When Nb (below -50 C, dilute H, for H) is measured, the activation energy of diffusion is 0.068 eV.
Researchers measured Si (singly negative defect component, equilibrium, for P) and found that its activation energy of diffusion is 4 eV.
When CuZn (Pm-3m, B2, for Zn) is measured, the activation energy of diffusion is 1.6 eV.